Values from experiment

formula & method & magnetic order \\
\hline
ErAl2 & experiment & ferromagnetic \\
NaOsO3 & experiment & antiferromagnetic \\
YbCrO3 (perovskite) & experiment & antiferromagnetic \\
MnUO4 & experiment & antiferromagnetic \\
CsCoF3 (6L) & experiment & ferrimagnetic \\
Pu2O3 (β) & experiment & antiferromagnetic \\
FeRh (superlattice, becomes ferromagnetic near room temperature) & experiment & antiferromagnetic \\
Tb (at low temperatures) & experiment & ferromagnetic \\
Gd(Ru0.15Rh0.85)4B4 (body-centered tetragonal) & experiment & antiferromagnetic \\
MgFe2O4 (spinel) & experiment & ferrimagnetic \\
Pr0.5Ca0.5MnO3 (perovskite, zero field, 1.4 K) & experiment & antiferromagnetic \\
Pr0.7Ca0.25Sr0.05MnO3 (perovskite, zero field) & experiment & ferromagnetic \\
Ba(Fe0.77Ru0.23)2As2 (collinear, commensurate; coexists with superconductivity) & experiment & antiferromagnetic \\
Cr2BeO4 (orthorhombic) & experiment & antiferromagnetic \\
UPt3 (weak, small moment in basal plane) & experiment & antiferromagnetic \\
GdMn0.8Fe0.2O3 (Pnma, polycrystal, perovskite) & experiment & antiferromagnetic \\
Fe2O3 (R-3c, α (hematite, corundum type), below Morin transition at 260 K; weak ferromagnet above it) & experiment & antiferromagnetic \\
TmMn0.33Fe0.67O3 (below 141 K) & experiment & antiferromagnetic \\
NpB2 (polycrystal) & experiment & ferromagnetic \\
UCu2Ge2 (I4/mmm, CeAl2Si2 type, becomes ferromagnetic between 25 and 40 K, 4.2 K) & experiment & antiferromagnetic \\
EuC2 (CaC2 type) & experiment & ferromagnetic \\
CrGeTe3 & experiment & ferromagnetic \\
UAu2In (Fm-3m, MnCu2Al type) & experiment & antiferromagnetic \\
MnSe (fcc) & experiment & antiferromagnetic \\